compound	core-level binding energy (experimental) [eV]
Tl (5d3/2, for Tl)	14.53
SiO2 (amorphous, film, 2p, component for 180 deg Si-O-Si angle, film on Si, for Si)	102.55